Experimental results

## BN (1.1e+18 carriers per cm³, hexagonal, p-type, Mg-doped, Hall)
Measured results
hole mobility: 0.5 cm²/(V s)

## MoS2 (film, 3.1e+20 carriers per cm³, p-type, Nb-doped, CVD grown, 298 K)
Measured results
hole mobility: 8.5 cm²/(V s)

## PbSe (4.2e+19 carriers per cm³, p-type, doped with 0.41 at% Na and 1.91 at% Cl, Hall, 300 K)
Measured results
hole mobility: 270 cm²/(V s)

## In0.2Ga0.8N (film, 7.8e+18 carriers per cm³, p-type, Mg-doped 3e19 cm-3, 298 K)
Measured results
hole mobility: 1.1 cm²/(V s)

## Al0.3Ga0.7As (p-type, majority carriers, 298 K)
Measured results
hole mobility: 130 cm²/(V s)

## Si (Fd-3m, diamond, high purity, drift, 300 K)
Measured results
hole mobility: 510 cm²/(V s)

## Ge (Fd-3m, diamond, pure, 300 K)
Measured results
hole mobility: 1900 cm²/(V s)

## SiC (P63mc, 4H, p-type layer, implanted with 1e20 cm-3 Al, microwave annealed 1900 °C/30 s, 298 K)
Measured results
hole mobility: 9 cm²/(V s)